Laboratory data

- KNbO3 (orthorhombic, d32): second-harmonic coefficient (experimental) -13.7 pm/V
- AgGaSe2: second-harmonic coefficient (experimental) 39 pm/V
- ZnO (at 1058 nm, d33): second-harmonic coefficient (experimental) -5.86 pm/V
- LiH2PO3 (at 1064 nm, d32, relative to quartz d11): second-harmonic coefficient (experimental) 0.19 pm/V